Experimental results

- ZnSiP2 (I-42d, for Ga, 1000 to 1200 K): diffusion prefactor D0 (experimental) 200 cm²/s
- Y (for Y, along c, 1173 to 1573 K): diffusion prefactor D0 (experimental) 0.82 cm²/s
- SiO2 (amorphous, film, B2O3 vapor, O2 + N2, for B): diffusion prefactor D0 (experimental) 7.23e-06 cm²/s
- NaCl (for Mn, 723 to 1023 K): diffusion prefactor D0 (experimental) 2e-05 cm²/s